By experiment, one obtains for LiNbO3 (at 576 nm, in the basal plane) a refractive index of 2.3.
By experiment, one obtains for La0.18Y1.82O3 (polycrystal, at 500 nm, 298 K) a refractive index of 1.9.
Measurements on TiO2 (P42/mnm, at 300000 nm, rutile, in the basal plane) yield a refractive index of 9.1.
By experiment, one obtains for NaBO2 (at 589 nm, middle principal value) a refractive index of 1.6.
By experiment, one obtains for CdTe (ceramic, at 268601 nm, hot-pressed, far infrared) a refractive index of 3.3.
By experiment, one obtains for Cu (Fm-3m, at 500 nm, fcc) a refractive index of 1.1.
Measurements on KBr (at 589.3 nm, 293 K) yield a refractive index of 1.6.
By experiment, one obtains for Ca1.07Zn0.70Mg0.13Fe0.07Mn0.01(CO3)2 (at 589 nm, minrecordite, along c) a refractive index of 1.5.
Measurements on Al2SiO5 (at 589 nm, kyanite (disthene), middle principal value) yield a refractive index of 1.7.
Measurements on H2O (at 470 nm, ice) yield a refractive index of 1.3.
Measurements on TiO2 (at 589 nm, rutile, strongly birefringent) yield a refractive index of 2.8.
Measurements on InP (at 1060 nm, Fe-doped) yield a refractive index of 3.3.
Measurements on Ge (at 4300 nm) yield a refractive index of 4.
By experiment, one obtains for Al2O3 (ruby) a refractive index of 1.8.
By experiment, one obtains for Si3N4 (P63/m, at 589 nm, β, along c) a refractive index of 2.
By experiment, one obtains for NiAs (P63/mmc, nickeline, green light, along c) a refractive index of 1.4.
Measurements on KCl (nominal over transparency range) yield a refractive index of 1.5.
Measurements on CdS (film, sputtered film, visible range) yield a refractive index of 2.5.
By experiment, one obtains for SiO2 (at 589 nm, α-tridymite, single value listed) a refractive index of 1.5.
Measurements on RbClO3 (at 589 nm, along c) yield a refractive index of 1.5.
By experiment, one obtains for Ge (infrared, within 1.8 to 12 um transmission range) a refractive index of 4.
By experiment, one obtains for NaLa(WO4)2 (I41/a, approximate, 1% Nd-doped laser crystal) a refractive index of 1.9.
By experiment, one obtains for FeO(OH) (at 671 nm, goethite, lithium line, least principal value) a refractive index of 2.2.
Measurements on Fe2Si4O10(OH)2 (C2/m, at 589 nm, ferripyrophyllite, least principal value) yield a refractive index of 1.7.